BaB2O4 (β) by measurement -> unit cell c = 12.74 Å
Y0.30Pr0.70Ba2Cu3O7 (polycrystal, oxygen content 7-δ) by measurement -> unit cell a = 3.85 Å, b = 3.91 Å, c = 11.69 Å
CuAlS2 (I-42d, chalcopyrite, 298 K) by measurement -> unit cell a = 5.32 Å, c = 10.44 Å
Ba(Co0.33Nb0.67)O3 (perovskite) by measurement -> unit cell a = 4.09 Å
MgTl (Pm-3m, CsCl type) by measurement -> unit cell a = 3.63 Å
Mg2Zn3 (gamma = 138 deg, precipitate in overaged Mg-Zn alloy) by measurement -> unit cell a = 17.24 Å, b = 14.45 Å, c = 5.2 Å
CeBr3 (P63/m, D0_19) by measurement -> unit cell a = 7.94 Å, c = 4.43 Å
PuOF (cubic fluorite-like) by measurement -> unit cell a = 5.71 Å
Mg8Ca8(UO2)24(CO3)30O4(OH)12(H2O)138 (I41/acd, ewingite) by measurement -> unit cell a = 35.14 Å, c = 47.97 Å
P0.75As0.25 (black phosphorus type, orthorhombic) by measurement -> unit cell a = 3.38 Å, b = 10.6 Å, c = 4.42 Å
Cr(NH3)5(H2O)(SO4)Br (K2PtCl6 type) by measurement -> unit cell a = 10.53 Å
Sr1.0Pb9.0(PO4)6F2 (P63/m, apatite) by measurement -> unit cell a = 9.87 Å, c = 7.35 Å
Ge (P43212, γ, tP12, metastable, recovered from high pressure, 298 K) by measurement -> unit cell a = 5.93 Å, c = 6.98 Å
S (orthorhombic S12 (cyclododecasulphur)) by measurement -> unit cell a = 4.72 Å, b = 9.1 Å, c = 14.53 Å
RuP (powder, B31) by measurement -> unit cell a = 5.52 Å, b = 3.17 Å, c = 6.12 Å
CuInSe2 (I-42d, chalcopyrite, 300 K) by measurement -> unit cell a = 5.78 Å
GaN (P63mc, wurtzite, 298 K) by measurement -> unit cell a = 3.19 Å, c = 5.19 Å
MnSeO4 (β, ZnSO4 type) by measurement -> unit cell b = 9.22 Å
K2PtCl6 (Fm-3m, K2PtCl6 type) by measurement -> unit cell a = 9.69 Å
LaPtGa3 (I4/mmm, BaAl4 type) by measurement -> unit cell c = 10.5 Å
B (R-3m, β-rhombohedral, hexagonal axes) by measurement -> unit cell c = 23.78 Å
ThMn2 (P63/mmc, MgZn2 type) by measurement -> unit cell a = 5.48 Å, c = 8.93 Å
Pb2Cu5(UO2)2(SeO3)6(OH)6(H2O)2 (demesmaekerite) by measurement -> unit cell c = 5.64 Å
Cr2Al (I4/mmm, C11b) by measurement -> unit cell a = 3 Å, c = 8.65 Å